{"formula": "Na (for Na, 273 to 368 K)", "source": "measured", "activation energy of diffusion [kJ/mol]": 43.7}
{"formula": "MgO (for O, 1363 to 1693 K)", "source": "measured", "activation energy of diffusion [kJ/mol]": 252}
{"formula": "K0.94Na0.06AlSi3O8 (orthoclase, for Rb)", "source": "measured", "activation energy of diffusion [kJ/mol]": 339}
{"formula": "Ni (for H)", "source": "measured", "activation energy of diffusion [kJ/mol]": 37.24}
{"formula": "CdS (for Cu, 673 to 823 K)", "source": "measured", "activation energy of diffusion [kJ/mol]": 69.9}
{"formula": "V (for C)", "source": "measured", "activation energy of diffusion [kJ/mol]": 116}
{"formula": "Al0.2680Ni0.7320 (polycrystal, for Ni, 1273 to 1623 K)", "source": "measured", "activation energy of diffusion [kJ/mol]": 300.3}
{"formula": "NaCl (for Hg, 720 to 820 K)", "source": "measured", "activation energy of diffusion [kJ/mol]": 55}
{"formula": "Zn (for Zn)", "source": "measured", "activation energy of diffusion [kJ/mol]": 96}
{"formula": "Cd (hcp, for Cd, along c, 420 to 587 K)", "source": "measured", "activation energy of diffusion [kJ/mol]": 77.9}
{"formula": "Cu0.95Zn0.05 (polycrystal, chemical interdiffusion coefficient, for Zn, 1105 to 1223 K)", "source": "measured", "activation energy of diffusion [kJ/mol]": 189}
{"formula": "Ti (Im-3m, β (bcc), for Ti)", "source": "measured", "activation energy of diffusion [kJ/mol]": 259}
{"formula": "Ta (below 200 K, for H)", "source": "measured", "activation energy of diffusion [kJ/mol]": 3.85}
{"formula": "Ti (β, for H, 883 to 1473 K)", "source": "measured", "activation energy of diffusion [kJ/mol]": 27.8}
{"formula": "Fe (Fm-3m, fcc (gamma), for Ni)", "source": "measured", "activation energy of diffusion [kJ/mol]": 280}
{"formula": "Fe50.4Co49.6 (polycrystal, bcc, ferromagnetic, for Co, 1023 to 1123 K)", "source": "measured", "activation energy of diffusion [kJ/mol]": 247}
{"formula": "TiB2 (for B)", "source": "measured", "activation energy of diffusion [kJ/mol]": 187.1}
{"formula": "Ca (Im-3m, bcc, for Ca, 773 to 1073 K)", "source": "measured", "activation energy of diffusion [kJ/mol]": 161}
{"formula": "Sn (volume diffusion, 113Sn/123Sn tracer, for Sn, 423 to 498 K)", "source": "measured", "activation energy of diffusion [kJ/mol]": 95.5}
{"formula": "Fe (Fm-3m, γ, fcc, interstitial diffusion, for C)", "source": "measured", "activation energy of diffusion [kJ/mol]": 147}
{"formula": "Fe (Im-3m, bcc, paramagnetic state, for Mo)", "source": "measured", "activation energy of diffusion [kJ/mol]": 282.6}
{"formula": "CaAl2Si4O12(H2O)6 (chabazite, water diffusion in zeolite, for H2O)", "source": "measured", "activation energy of diffusion [kJ/mol]": 36}
{"formula": "Ta (Snoek-type relaxation peak, 0.1% C, for C, 611 K)", "source": "measured", "activation energy of diffusion [kJ/mol]": 161.1}
{"formula": "Ni (for H, 631 to 1726 K)", "source": "measured", "activation energy of diffusion [kJ/mol]": 40.5}
{"formula": "Cu0.99Zn0.01 (α, chemical interdiffusion coefficient, for Zn, 1053 to 1188 K)", "source": "measured", "activation energy of diffusion [kJ/mol]": 167.5}
{"formula": "Fe0.6Pd0.4 (polycrystal, for Fe, 1373 to 1523 K)", "source": "measured", "activation energy of diffusion [kJ/mol]": 264.2}
{"formula": "Ni (for Ni)", "source": "measured", "activation energy of diffusion [kJ/mol]": 279}
{"formula": "Cr (for Cr, 1073 to 2093 K)", "source": "measured", "activation energy of diffusion [kJ/mol]": 442}
{"formula": "Ti0.869Fe0.131 (for Fe, 1123 to 1373 K)", "source": "measured", "activation energy of diffusion [kJ/mol]": 243.3}
{"formula": "MgAl2O4 (Fd-3m, spinel, lattice diffusion, for Cr)", "source": "measured", "activation energy of diffusion [kJ/mol]": 337}
{"formula": "Y (α, hexagonal, for Y, in the basal plane, 1173 to 1573 K)", "source": "measured", "activation energy of diffusion [kJ/mol]": 280.9}
{"formula": "Pt (dilute, for Au)", "source": "measured", "activation energy of diffusion [kJ/mol]": 252}